Laboratory data

[measured] Si (acceptor, 0/- transition, for vacancy-oxygen pair (A center)): defect level below the conduction band = 0.17 eV
[measured] GaP (F-43m, donor, for Ge): defect level below the conduction band = 0.204 eV
[measured] Si (acceptor, for Hg): defect level below the conduction band = 0.36 eV
[measured] SiC (P63mc, film, 4H, acceptor level, Z1/2 centre, for C vacancy): defect level below the conduction band = 0.63 eV